{"formula": "Ge (acceptor, substitutional, ionisation energy, for In)", "source": "measured", "defect level above the valence band [eV]": 0.011}
{"formula": "GaAs (for Cu)", "source": "measured", "defect level above the valence band [eV]": 0.51}
{"formula": "GaN (acceptor, -/0 transition, Ga site, for Be)", "source": "measured", "defect level above the valence band [eV]": 0.113}
{"formula": "Si (donor-acceptor level, plastically deformed p-type (B-doped) crystal, for dislocation)", "source": "measured", "defect level above the valence band [eV]": 0.42}
{"formula": "SiC (R3m, 15R, acceptor, one of several inequivalent sites, for Al)", "source": "measured", "defect level above the valence band [eV]": 0.223}
{"formula": "Si (acceptor (-/0), activation enthalpy, p-type, for NiH2 complex)", "source": "measured", "defect level above the valence band [eV]": 0.58}
{"formula": "Si (donor, +/0, for Pd)", "source": "measured", "defect level above the valence band [eV]": 0.33}
{"formula": "Si (acceptor, for Cu)", "source": "measured", "defect level above the valence band [eV]": 0.53}
{"formula": "GaP (hole trap associated with Ni, thermal hole binding energy, n-type, for Ni)", "source": "measured", "defect level above the valence band [eV]": 0.95}
{"formula": "Si (donor, p-type, for Au)", "source": "measured", "defect level above the valence band [eV]": 0.33}
{"formula": "Si (acceptor, 0/- transition, for Au)", "source": "measured", "defect level above the valence band [eV]": 0.62}
{"formula": "Zn0.84Mn0.16Se (acceptor, Ni2+ to Ni+ optical ionization, for Ni, 5 K)", "source": "measured", "defect level above the valence band [eV]": 1.814}
{"formula": "MgO (acceptor, Li on Mg site, [Li]0 to [Li]- + hole, thermal activation energy of relaxation, for Li)", "source": "measured", "defect level above the valence band [eV]": 0.69}
{"formula": "Ge (acceptor, ionization energy in p-type Ge, for Cu)", "source": "measured", "defect level above the valence band [eV]": 0.04}
{"formula": "GaN (acceptor, for Mg)", "source": "measured", "defect level above the valence band [eV]": 0.22}
{"formula": "Ge (double acceptor, first ionisation level, for Ni)", "source": "measured", "defect level above the valence band [eV]": 0.22}
{"formula": "Si (donor, for interstitial carbon-interstitial oxygen pair)", "source": "measured", "defect level above the valence band [eV]": 0.34}
{"formula": "Ge (deep level of multiply occupiable impurity, for Cu)", "source": "measured", "defect level above the valence band [eV]": 0.04}
{"formula": "InP (hole trap, for Zn)", "source": "measured", "defect level above the valence band [eV]": 0.27}
{"formula": "Cd0.9Mn0.1Te (acceptor, ionization energy, for P)", "source": "measured", "defect level above the valence band [eV]": 0.119}
{"formula": "CdTe (acceptor, singly charged V_Cd-, Cl-doped sample, for Cd vacancy)", "source": "measured", "defect level above the valence band [eV]": 0.07}
{"formula": "GaAs (acceptor, Cu-related centre of unknown symmetry, for Cu)", "source": "measured", "defect level above the valence band [eV]": 0.45}
{"formula": "Si (acceptor, approximate value, for B)", "source": "measured", "defect level above the valence band [eV]": 0.05}
{"formula": "Si (donor, substitutional, for Ag)", "source": "measured", "defect level above the valence band [eV]": 0.38}